| formula | bulk modulus [GPa], measured |
|---|---|
| PbCl2 | 34 |